Values from experiment

Experiment gives TaC0.982 (298 K) a standard entropy of 42 J/(mol K).
Experiment gives B2O3 (amorphous, 298 K) a standard entropy of 78 J/(mol K).
Experiment gives Hg2Cl2 (calomel, 298 K) a standard entropy of 192 J/(mol K).
Experiments find that Hg2I2 (I4/mmm, D3_1 type, 298.15 K) has a standard entropy of 241 J/(mol K).